Values from experiment

Q: What cohesive energy has been measured for Yb (enthalpy of sublimation at 298 K, 298 K)?
A: 155.6 kJ/mol.

Q: What cohesive energy has been measured for Ho (heat of sublimation at 298 K, 298 K)?
A: 300.8 kJ/mol.

Q: What cohesive energy has been measured for Tc (standard enthalpy of atomisation, 298 K)?
A: 677 kJ/mol.

Q: What cohesive energy has been measured for S (enthalpy of atomisation)?
A: 277 kJ/mol.

Q: What cohesive energy has been measured for U (0 K)?
A: 536 kJ/mol.

Task: give the experimental result for Zr (atomization enthalpy at 25 C, 298 K).
Answer: cohesive energy 608.8 kJ/mol

Task: give the experimental result for AgBr (298 K).
Answer: cohesive energy 496.8 kJ/mol

Task: give the experimental result for Zn (standard enthalpy of atomisation).
Answer: cohesive energy 130.4 kJ/mol

Q: What cohesive energy has been measured for Ir (Fm-3m, fcc)?
A: 669.89 kJ/mol.

Task: give the experimental result for Ca (enthalpy of atomisation at 298 K, 298 K).
Answer: cohesive energy 179.3 kJ/mol

Q: What cohesive energy has been measured for Sm (enthalpy of atomization from standard state, 298 K)?
A: 207 kJ/mol.

Task: give the experimental result for Sr (sublimation enthalpy).
Answer: cohesive energy 163.6 kJ/mol